| compound | density [g/cm³], measured |
|---|---|
| PbTiO3 (tetragonal) | 7.999 |
| Na0.52WO3 (cubic, X-ray density, 521 K) | 7.218 |
| HgO (montroydite, specific gravity) | 11.14 |
| V0.42Ga0.58 (gamma (gamma-brass related, bcc), quenched high-temperature phase) | 6.77 |
| K2Cu(SO4)Cl2 (Pnma, chlorothionite, calculated from cell) | 2.678 |
| CsHoSiS4 (orthorhombic, X-ray density) | 4.053 |
| P3N5 (α) | 2.77 |
| NaAlSi2O6 (jadeite, given as specific gravity) | 3.34 |
| Na3Ca3InP4 (hexagonal, 200 K) | 2.62 |
| Pb0.86La0.14(Zr0.65Ti0.35)0.965O3 (ceramic) | 7.45 |
| Bi0.9Yb0.1FeO3 (ceramic, rhombohedral perovskite, X-ray density, nominal composition) | 8.3 |
| KH | 1.4 |
| LaCl3 (298 K) | 3.95 |
| La2GeS5 (monoclinic, calculated from X-ray cell) | 4.55 |
| CuCr2O7(H2O)2 (given as specific gravity) | 2.286 |
| CaTiO3 (perovskite, monoclinic (pseudocubic)) | 4.02 |